KBr (Fm-3m, rocksalt, for K-Br) by measurement -> bond length 3.285 Å
NaSCN (Pnma, for S-C, 81 K) by measurement -> bond length 1.647 Å
HgO (cinnabar, shortest of three Hg-X distances, for Hg-O, along a) by measurement -> bond length 2.03 Å
Mn3GaC (polycrystal, cubic antiperovskite, for Mn-Ga, 300 K) by measurement -> bond length 2.757 Å
RuTe2 (pyrite, for Ru-Te) by measurement -> bond length 2.66 Å
Bi2Mo3O12 (powder, ordered defect scheelite, Mo(1)-O(10)' bond, longest of five, for Mo-O) by measurement -> bond length 2.2 Å
NaCa2Al5Si5O20(H2O)6 (Pnna, thomsonite, mean over tetrahedron, Al3 site, for Al-O) by measurement -> bond length 1.741 Å
Na3AlF6 (cryolite, cubic, Na1 site, 6-coordinated, high-temperature form, for Na-F) by measurement -> bond length 2.21 Å
Rh17S15 (Pm-3m, miassite, shortest Rh-Rh distance, 3d to 6e sites, for Rh-Rh) by measurement -> bond length 2.58 Å
NaAlSi3O8 (high albite, mean over T2m tetrahedron, disordered Si/Al, for (Si,Al)-O) by measurement -> bond length 1.643 Å
Li2Fe2(MoO4)3 (Pnma, shortest Mo-O, Mo(2)-O(3), for Mo-O) by measurement -> bond length 1.72 Å
Hg0.78Re0.22Sr2Nd0.59Ca0.41Cu2O6.88 (P4/mmm, powder, in-plane Re-O3 bond of ReO6 octahedron, for Re-O) by measurement -> bond length 1.891 Å
Pr2Zr3(MoO4)9 (R-3c, average over PrO9 polyhedron, for Pr-O) by measurement -> bond length 2.497 Å
Mg2SiO4 (Imma, beta (modified spinel), mean, tetrahedron, for Si-O) by measurement -> bond length 1.651 Å
Ni2SiO4 (olivine, mean of 6 bonds, M1 site, for Ni-O) by measurement -> bond length 2.078 Å
PCl5 (CsCl type, in octahedral PCl6- ion, for P-Cl) by measurement -> bond length 2.08 Å
NiBi (P63/mmc, NiAs type, for Ni-Bi) by measurement -> bond length 2.7 Å
Cs (for Cs-Cs) by measurement -> bond length 5.309 Å
AlMoB (AlMoB type, oC12, for Mo-Mo) by measurement -> bond length 2.935 Å
Ca5(PO4)3OH (P63/m, hydroxyapatite, mean over PO4 tetrahedron, for P-O) by measurement -> bond length 1.535 Å
Rb2O (antifluorite, for Rb-O) by measurement -> bond length 2.925 Å
PbRe2O6 (for Re-Re) by measurement -> bond length 3.102 Å
Sm17(Fe4B4)15 (P42/n, for Sm-Sm) by measurement -> bond length 3.46 Å
Rb2ZrCl6 (cubic, for Zr-Cl) by measurement -> bond length 2.44 Å
Pu2C3 (I-43d, Pu2C3 type, for C-C) by measurement -> bond length 1.39 Å
ErBO3 (C2/c, π, pseudowollastonite type, shortest bond, Er2 site, for Er-O, 293 K) by measurement -> bond length 2.236 Å
Th(NO3)4(H2O)5 (N-O(1), metal-coordinated oxygen of one nitrate, for N-O) by measurement -> bond length 1.275 Å
ZnBr2 (for Zn-Br) by measurement -> bond length 2.415 Å
VSb (P63/mmc, NiAs type, for V-V) by measurement -> bond length 2.724 Å
XeF2XeF4 (solid, in the XeF2 molecules, for Xe-F) by measurement -> bond length 2.01 Å
S (Pca21, S11 (orthorhombic), mean, molecule 2, for S-S, 163 K) by measurement -> bond length 2.055 Å
KMnF3 (mean metal-anion distance, for Mn-F) by measurement -> bond length 2.093 Å